formula & method & core-level binding energy [eV] \\
\hline
Cs2OsBr6 (4f7/2, for Os) & experiment & 54.1 \\
Sn (4p, for Sn) & experiment & 83.6 \\
Si (2p, substrate under HfO2/SiO2 stack, for Si) & experiment & 99.2 \\
SiC (P63mc, 4H, C 1s, wafer with native oxide, for C) & experiment & 282 \\
NaPO3 (2p3/2, for P) & experiment & 134 \\
Zn (3p1/2, apparently relative to vacuum level, for Zn) & experiment & 95.6 \\
Fe0.35Co0.35Ge0.30 (amorphous, film, 2p3/2, Co2+ component, for Co) & experiment & 781.5 \\
Mn2O3 (2p3/2, for Mn) & experiment & 641.6 \\
AlN (film, 2p, Al-N component, N-rich film (Al0.40N0.60) grown at 300 °C, for Al) & experiment & 73.9 \\
Au (4f7/2, grounded conductive foil, for Au) & experiment & 84 \\
BaTiO3 (film, hexagonal, 3d5/2, nanocrystals in amorphous film, for Ba) & experiment & 778.99 \\
La0.7Ca0.3MnO3 (3p, Mn4+ component, for Mn) & experiment & 49.4 \\
C3N4 (powder, graphitic, C 1s, carbon bonded to nitrogen, with under 1 wt% Pt-Ir deposited, for C) & experiment & 288.1 \\
Ge (3s, from valence band top, for Ge) & experiment & 180.1 \\
NbO (film, 3d3/2, in mixed niobium oxide film, for Nb) & experiment & 206.5 \\
ZrS2 (S 2p, C 1s = 285 eV reference, for S) & experiment & 161.4 \\
Tl2CaBa2Cu2O8 (ceramic, 5d5/2, C1s at 285.0 eV, sample about 80% this phase, for Tl) & experiment & 13.2 \\
Cu0.1Pd0.9 (3d5/2, for Pd) & experiment & 335 \\
LiFePO4 (powder, Fe 2p3/2, Fe2+, spent battery cathode material before leaching, for Fe) & experiment & 710.68 \\
(NH4)2SnCl6 (Sn 4d, referenced to Au 4f5/2 at 87.0 eV, for Sn) & experiment & 26.1 \\
ZnO (film, O 1s, thin oxide grown on Zn film, for O) & experiment & 530 \\
H2PtCl6 (4f, for Pt) & experiment & 75.6 \\
Ga2O3 (Ga 3d, for Ga) & experiment & 20 \\
GaBr3 (3p3/2, for Ga) & experiment & 107 \\
WS2 (2p, for S) & experiment & 162.8 \\
Cu (3p, for Cu) & experiment & 75.14 \\
Mo0.85Re0.15S2 (2p3/2, S connected to a Re atom, for S) & experiment & 161.7 \\
Na (1s, for Na) & experiment & 1070.8 \\
Cu2S (chalcocite, 2p3/2, C 1s reference at 285.0 eV, for S) & experiment & 161.7 \\
SrF2 (3s, for Sr) & experiment & 359 \\
As2Se3 (Se 3d (3/2, 5/2 unresolved), for Se) & experiment & 54.5 \\
YbInCu4 (3d5/2, Yb2+ (4f14) component, approximate, 27-140 K, for Yb) & experiment & 1520 \\